Values from experiment

## Ga
Experimental results
superconducting temperature: 1.1 K